Values from experiment

compound & method & bond length [Å] \\
\hline
WOCl4 (I4, body-centered tetragonal, short W=O bond in chain, for W-O) & experiment & 1.81 \\
EuOI (P4/nmm, PbFCl type, for Eu-O) & experiment & 2.303 \\
Tc (to 6 neighbours in same close-packed layer, for Tc-Tc, 298 K) & experiment & 2.738 \\
Be (P63/mmc, hcp, distance between Be atoms, probably mean over twelve neighbours, for Be-Be) & experiment & 2.25 \\
K4Ru2OCl10(H2O) (bridging O in M-O-M, for Ru-O) & experiment & 1.8 \\
Hg2I2 (low accuracy, for Hg-I) & experiment & 2.68 \\
PbPtF6 (R-3m, powder, BaGeF6 type, for Pt-F) & experiment & 1.9 \\
Na2Ca14Si22Al2O58(OH)8(H2O)6 (reyerite, average over silicate tetrahedra, for Si-O) & experiment & 1.615 \\
CsHSO4 (P21/m, S-O(H), O in hydrogen bond, for S-O) & experiment & 1.507 \\
LiAlSi2O6 (C2/c, spodumene, C-centered clinopyroxene, mean of 4, tetrahedral site, for Si-O) & experiment & 1.619 \\
CsCl (Fm-3m, film, rock-salt, deposited from vapor on cleavage surfaces, for Cs-Cl) & experiment & 3.47 \\
PtF6 (intramolecular bond in molecular crystal, for Pt-F) & experiment & 1.849 \\
CaSi2 (hR6, Si(1)-Si(1), for Si-Si) & experiment & 2.51 \\
ReI3 (shorter metal-metal bond in Re3 cluster, for Re-Re) & experiment & 2.44 \\
YBa2Cu4O8 (124, Cu1-O1 bond in double chains, for Cu-O) & experiment & 1.841 \\
S (S8 crystal, for S-S) & experiment & 2.1 \\
SrS (for Sr-S) & experiment & 3.01 \\
Al2O3 (α, for Al-O) & experiment & 1.915 \\
MgAl3BSiO9 (Pnma, grandidierite, mean over SiO4 tetrahedron, for Si-O, 873 K) & experiment & 1.6289 \\
NbSe3 (Se-Se pair in type II chain, for Se-Se) & experiment & 2.48 \\
VO2 (P42/mnm, rutile, high-temperature, across shared octahedral edge, along c, for V-V, 350 K) & experiment & 2.851 \\
K3YF6 (P21/c, monoclinic, average over YF6 octahedron, for Y-F, 298 K) & experiment & 2.16 \\
(NH3OH)ClO4 (solid, orthorhombic, for Cl-O) & experiment & 1.45 \\
Fe (Im-3m, α (bcc), 1930s angstrom, probably kX scale, for Fe-Fe, 293 K) & experiment & 2.477 \\